Task: give the experimental result for Ag0.833In0.167 (for Ag, 773 to 1173 K).
Answer: diffusion prefactor D0 0.18 cm²/s

Task: give the experimental result for Ti (Im-3m, β (bcc), low-temperature range of non-Arrhenius data, for Mn, 1173 to 1523 K).
Answer: diffusion prefactor D0 0.0061 cm²/s